Experiments find that Cd has a vacancy formation energy of 38 kJ/mol.
Experiment gives Al a vacancy formation energy of 65 kJ/mol.
Experiment gives Ge a vacancy formation energy of 192.9 kJ/mol.